Experiment gives Pb(Mg0.3333Nb0.6667)0.7Ti0.3O3 (poled along plate thickness, (100) plate, along [100]) a static permittivity of 6334.
Experiment gives BaNd0.8Sm1.2Ti5O14 (ceramic, microwave frequency) a static permittivity of 71.8.